Measured properties

Experiments find that Fe5B2P (tetragonal) has a unit cell of a = 5.488 Å, c = 10.364 Å. Experiment gives CaAl0.5Nb0.5O3 (monoclinic perovskite) a unit cell of a = 3.81 Å, b = 3.8 Å, c = 3.81 Å. Experiments find that Al2SiO5 (sillimanite, rounded value) has a unit cell of c = 5.8 Å. Experiments find that KClO3 (298 K) has a unit cell of a = 4.657 Å, b = 5.591 Å, c = 7.099 Å. Experiment gives Li2SO4 (monoclinic) a unit cell of a = 8.267 Å, b = 4.96 Å, c = 8.457 Å. Experiments find that Ba7.97Ga15.95Sn30.05 (I-43m, type-VIII clathrate, 300 K) has a unit cell of a = 11.591 Å. Experiment gives SmCoGa2 (NdNiGa2 type) a unit cell of a = 4.132 Å, b = 17.862 Å, c = 4.048 Å. Experiments find that NdSrMnO4 (I4/mmm, K2NiF4 type) has a unit cell of a = 3.768 Å, c = 12.98 Å.